Values from experiment

Pu (P21/m, alpha, 298 K) | experimental | density 19.84 g/cm³
CuAl4SO4(OH)12(H2O)3 (chalcoalumite) | experimental | density 2.29 g/cm³